Reported measurements

Q: What hyperfine field has been measured for Fe (dilute impurity in iron host, for Mo)?
A: 25.6 T.

Task: give the experimental result for TmFe4B (6i site, for Fe, 77 K).
Answer: hyperfine field 18.1 T

Task: give the experimental result for Gd2Sn2O7 (saturated value, for Gd, 0.027 K).
Answer: hyperfine field 30 T

Task: give the experimental result for Fe3Ge (ε, hexagonal, for Fe, 298 K).
Answer: hyperfine field 23.9 T

Task: give the experimental result for GdCo4B (6i site, first of two lines, for Co, 4.2 K).
Answer: hyperfine field 8 T

Q: What hyperfine field has been measured for Dy3Fe27.4Cr1.6 (Fe site type 1, for Fe, 4.2 K)?
A: 35.3 T.

Q: What hyperfine field has been measured for Fe2O3 (R-3c, powder, hematite, in milled and annealed mixture with perovskite, for Fe, 298 K)?
A: 51.1 T.

Task: give the experimental result for Nd3Fe24.5Cr4.5 (Fe site type 3, for Fe, 4.2 K).
Answer: hyperfine field 19.3 T

Q: What hyperfine field has been measured for Fe2O3 (R-3c, hematite, corundum type, bulk, extrapolated to 0 K, for Fe, 0 K)?
A: 54.4 T.

Task: give the experimental result for K2FeF5 (powder, extrapolated to 0 K, for Fe, 0 K).
Answer: hyperfine field 41 T

Q: What hyperfine field has been measured for Gd2Fe14B (16k2 site, for Fe, 85 K)?
A: 35.41 T.

Q: What hyperfine field has been measured for Ti0.875Fe0.125O2 (P42/mnm, polycrystal, rutile, Fe3+ distributed sextet, for Fe, 4.3 K)?
A: 43 T.

Task: give the experimental result for FeOOH (goethite, Fe3+ sextet, for Fe, 298 K).
Answer: hyperfine field 38.4 T

Task: give the experimental result for Ho3Fe5O12 (garnet, octahedral a site, for Fe, 298 K).
Answer: hyperfine field 50.1 T

Q: What hyperfine field has been measured for Fe5Ge3 (P63/mmc, β, B8_2, 2d site, for Fe, 84 K)?
A: 20.2 T.

Q: What hyperfine field has been measured for Pt0.03Fe0.97 (at 195Pt nucleus, field negative, for Pt, 4.2 K)?
A: 111.9 T.

Task: give the experimental result for CoCr0.8Fe1.2O4 (Fd-3m, spinel, B site, approximate, for Fe, 300 K).
Answer: hyperfine field 31 T

Q: What hyperfine field has been measured for Gd3Fe5O12 (Ia-3d, garnet, tetrahedral d site, for Fe, 286 K)?
A: 40.9 T.

Task: give the experimental result for Fe2B (for B, 4.2 K).
Answer: hyperfine field 2.94 T

Q: What hyperfine field has been measured for Fe2O3 (powder, ε, orthorhombic, Fe1 and Fe2 sites, for Fe, 298 K)?
A: 44.2 T.

Q: What hyperfine field has been measured for Fe2O3 (R-3c, hematite, natural sample, slightly Al-substituted, below Morin transition, for Fe, 110 K)?
A: 54.7 T.

Q: What hyperfine field has been measured for Fe (at dilute W impurity, 0.5 to 5% W in iron, for W)?
A: 70.8 T.

Task: give the experimental result for SrFe10O19 (P63/mmc, powder, magnetoplumbite, 4f1 site, nominal Fe-deficient composition, for Fe, 298 K).
Answer: hyperfine field 48.3 T

Q: What hyperfine field has been measured for Fe5Si3 (second of two Fe sites; possibly amorphous component in milled and annealed composite, for Fe, 298 K)?
A: 11.9 T.

Q: What hyperfine field has been measured for Fe2B (crystalline, for Fe, 298 K)?
A: 24.2 T.

Task: give the experimental result for Fe4N (γ', corner Fe site, for Fe).
Answer: hyperfine field 34.5 T

Q: What hyperfine field has been measured for Y2Co14B (8j1 site, for Co, 4.2 K)?
A: 12.4 T.

Q: What hyperfine field has been measured for NiMnSb (F-43m, film, half-Heusler C1b, main Mn site line, low temperature, not room temperature, for Mn)?
A: 28.43 T.

Q: What hyperfine field has been measured for Gd (at dilute Lu impurity, saturation value, field negative, for Lu)?
A: 20 T.

Q: What hyperfine field has been measured for Fe3Sn (P63/mmc, DO19, for Fe, 293 K)?
A: 25.4 T.

Task: give the experimental result for Sr0.7Nd0.3Fe9.7Co0.3O19 (P63/mmc, powder, magnetoplumbite, 2a site, nominal Fe-deficient composition, for Fe, 298 K).
Answer: hyperfine field 51.1 T

Task: give the experimental result for FeNi (P4/mmm, tetrataenite, ordered taenite, New Halfa meteorite, for Fe, 298 K).
Answer: hyperfine field 28.6 T